Si3N4 (ceramic, hot isostatically pressed) was studied experimentally, and its Poisson's ratio equals 0.303.

As measured, Mn3Al2Si3O12 (garnet, Hill average of single-crystal constants, 298 K) is found to have a Poisson's ratio of 0.274.

SiC (ceramic, density 3.10 g/cm3) was studied experimentally, and its Poisson's ratio equals 0.19.

As measured, NaBrO3 (cubic, Hill average of single-crystal constants, adiabatic, 298 K) is found to have a Poisson's ratio of 0.265.

As measured, As2O3 (amorphous) is found to have a Poisson's ratio of 0.32.

Zr0.85Y0.15O1.925 (fluorite, 298 K) was studied experimentally, and its Poisson's ratio equals 0.31.

As measured, C (amorphous, glassy carbon, glassy carbon grade GC10) is found to have a Poisson's ratio of 0.15.

As measured, CsI (Pm-3m, CsCl type, Hill average of single-crystal elastic constants, 286 K) is found to have a Poisson's ratio of 0.255.

Be was studied experimentally, and its Poisson's ratio equals 0.08.

B4C (ceramic, hot pressed, minor secondary phases, porosity below 0.1%) was studied experimentally, and its Poisson's ratio equals 0.17.

Si3N4 (ceramic, hot-pressed, typical value) was studied experimentally, and its Poisson's ratio equals 0.28.

Al67Ti25Ni8 (Pm-3m, L1_2) was studied experimentally, and its Poisson's ratio equals 0.22.